Experiments find that Cu (film, at 3000 nm, evaporated) has a reflectance of 98.6 %.
Experiments find that Al (film, at 400 nm, freshly evaporated) has a reflectance of 92.4 %.
Experiments find that Cu5FeS4 (at 650 nm, bornite) has a reflectance of 26 %.
Experiments find that Bi2Se3 (R-3m, at 640 nm, paraguanajuatite, R2, higher of two polarisations, natural mineral) has a reflectance of 52.2 %.
Experiment gives TlAg2Au3Sb10S10 (at 580 nm, criddleite, R2, higher reflectance of anisotropic section) a reflectance of 37.6 %.
Experiments find that Cu2Pd3Se4 (P21/c, at 589 nm, jagueite, R1, in air) has a reflectance of 44.6 %.
Experiment gives Ni3S2 (R32, at 640 nm, heazlewoodite, polished section, natural mineral) a reflectance of 59 %.
Experiments find that Rh0.57Pt0.43 (Fm-3m, at 650 nm, natural grain, polished section) has a reflectance of 75.7 %.